Experimental results

composition & method & Debye temperature [K] \\
\hline
ZnTe (F-43m, zincblende, 300 K) & experiment & 204 \\
Hf21Nb24Ta22Ti10Zr23 (Im-3m, calorimetric) & experiment & 238 \\